| formula | formation enthalpy [kJ/mol], experimental |
|---|---|
| Li2CO3 (monoclinic) | -1213 |